Band gap
- LaRhSi: 0 eV
- Ag2PbSiS4: 1.87 eV